Reported measurements

Experiments find that Si (level E202, slow-diffusing, for Hf) has a defect level below the conduction band of 0.4 eV.
Experiments find that Ge (donor, (0/+), Q2 centre, for self-interstitial) has a defect level below the conduction band of 0.04 eV.
Experiment gives Si (probably acceptor, for Co-H complex) a defect level below the conduction band of 0.26 eV.
Experiments find that CaGa2S4 (3+ ground state, optical photoionization threshold, for Ce) has a defect level below the conduction band of 3.4 eV.